As measured, K0.77Na0.16Ba0.05Mg3Al1.05Si2.95O10(OH)0.7F1.3 (C2/m, phlogopite 1M, from cell volume) is found to have a density of 2.9 g/cm³.
ZrH1.9 (ε, tetragonal) was studied experimentally, and its density equals 5.6 g/cm³.
Mg3Si4O10(OH)2 (talc, from specific gravity) was studied experimentally, and its density equals 2.7 g/cm³.
CaMgSi2O6 (C2/c, diopside, natural gem, Cr-bearing) was studied experimentally, and its density equals 3.3 g/cm³.
As measured, FeAs (298 K) is found to have a density of 7.8 g/cm³.
As measured, MnCl2(H2O)4 (monoclinic) is found to have a density of 2 g/cm³.
As measured, GdB6 (Pm-3m) is found to have a density of 5.3 g/cm³.
As measured, Al2O3 (R-3c, corundum, given as specific gravity) is found to have a density of 4 g/cm³.
HAl(UO2)4(AsO4)4(H2O)40 (arsenuranospathite, X-ray density) was studied experimentally, and its density equals 2.5 g/cm³.
As measured, Ti2O3 is found to have a density of 4.6 g/cm³.
Pm was studied experimentally, and its density equals 7.2 g/cm³.
Y3Al5O12 (Ia-3d, garnet, Ce-doped) was studied experimentally, and its density equals 4.6 g/cm³.
As measured, Ni0.951V0.049 (polycrystal, 293 K) is found to have a density of 8.8 g/cm³.
As measured, W (473 K) is found to have a density of 19 g/cm³.
MgSn(OH)6 (schoenfliesite) was studied experimentally, and its density equals 3.5 g/cm³.
As measured, NH4Cl (sal ammoniac, cubic, 298 K) is found to have a density of 1.5 g/cm³.
As measured, Na6Be2Al2Si16O39(OH)2(H2O)1.5 (leifite, measured specific gravity) is found to have a density of 2.6 g/cm³.
Mg (99.8% pure) was studied experimentally, and its density equals 1.7 g/cm³.
As measured, CaAl2(OH)2Si2O7(H2O) (lawsonite) is found to have a density of 3.1 g/cm³.
As measured, ZnF2(Pb5(CrO4)3SiO4)2 (P1, hemihedrite, calculated from X-ray cell) is found to have a density of 6.5 g/cm³.
As measured, K1.40Sn2.20Bi7.40Se14 (monoclinic) is found to have a density of 6.7 g/cm³.
Ti3Li2CoO8 (ordered spinel) was studied experimentally, and its density equals 3.9 g/cm³.
As measured, Fe2(AsO4)(SO4)(OH)(H2O)5 (P21/c, sarmientite, measured specific gravity) is found to have a density of 2.6 g/cm³.
As measured, Pb2KNb5O15 is found to have a density of 6.1 g/cm³.